Laboratory data

- Cd (hexagonal): work function (experimental) 4.08 eV
- HfC (cubic face-centered, effective work function, 1800 K): work function (experimental) 3.95 eV
- Cu: work function (experimental) 4.83 eV
- LaB6 ((321) face, clean, bulk B/La = 5.74, 298 K): work function (experimental) 3.02 eV
- Ag (approximate, surface-state dependent): work function (experimental) 4.43 eV
- Sm2O3 (effective work function at T, 1850 K): work function (experimental) 3.1 eV
- C: work function (experimental) 5 eV
- Ni (effective Richardson-Dushman value, from emission slope): work function (experimental) 5.0325 eV